Measured properties

- Zr0.8448Y0.3104O2.1552 (cubic, 15.52 mol% Y2O3): unit cell (measured) a = 5.153 Å
- LaTl (Pm-3m, B2): unit cell (measured) a = 3.92 Å
- MgPb2TeO6 (cubic, 220 K): unit cell (measured) a = 7.984 Å
- TmFe10V2 (I4/mmm, ThMn12 type): unit cell (measured) a = 8.455 Å, c = 4.76 Å